LiNbO3 (R3c, congruent composition) | lab-measured | density 4.647 g/cm³
Al2O3 (corundum (ruby), ruby, 0.05 wt% chromium oxide doping, 298 K) | lab-measured | density 3.98 g/cm³
Nb2N (β, hexagonal close-packed) | lab-measured | density 8.32 g/cm³
SiC (polycrystal, β, cubic, CVD, 298 K) | lab-measured | density 3.207 g/cm³
Zn2SiO4 (R-3) | lab-measured | density 4.241 g/cm³
ZnS (pigment) | lab-measured | density 4 g/cm³
CeN (cubic, 298 K) | lab-measured | density 7.89 g/cm³
Y2(SO4)3 | lab-measured | density 2.61 g/cm³
MnSO4(H2O)2 (given as specific gravity) | lab-measured | density 2.526 g/cm³
TcOF4 (P63/m, trimeric form, X-ray density) | lab-measured | density 3.42 g/cm³
U3O8 (orthorhombic, theoretical density) | lab-measured | density 8.39 g/cm³
In(PO3)3 (monoclinic, calculated from lattice parameters) | lab-measured | density 3.44 g/cm³
H2O (ice, 273 K) | lab-measured | density 0.915 g/cm³
CoSi (P213, B20) | lab-measured | density 6.5 g/cm³
Tb4GaSbS9 (orthorhombic, calculated from X-ray cell) | lab-measured | density 5.629 g/cm³
SiO2 (amorphous, fused silica, Corning 7940 fused silica) | lab-measured | density 2.2 g/cm³
SrB6 (cubic, theoretical density) | lab-measured | density 3.44 g/cm³
Na0.25La0.75Mg0.25Ti0.75O3 (Pnma, perovskite, theoretical density from crystal structure) | lab-measured | density 5.57 g/cm³
TiC (cubic, theoretical density) | lab-measured | density 4.92 g/cm³
U (Cmcm, α, 298 K) | lab-measured | density 18.97 g/cm³
Al (commercially pure, relative density) | lab-measured | density 2.7 g/cm³
CuInS2 (I-42d, roquesite, calculated from X-ray cell) | lab-measured | density 4.8 g/cm³
Ti1.2Mn1.8H3 | lab-measured | density 5.23 g/cm³
FeS2 (pyrite, approximate, 298 K) | lab-measured | density 5.02 g/cm³